Al0.28In0.72P (film, grown by MOVPE, with Ga0.47In0.53As, Al0.28In0.72P's edge is higher) by measurement -> size of the conduction band offset 620 meV
Zn0.78Cd0.22S (with ZnS) by measurement -> size of the conduction band offset 240 meV
InAs0.35P0.65 (film, strained quantum well, with InP) by measurement -> size of the conduction band offset 135 meV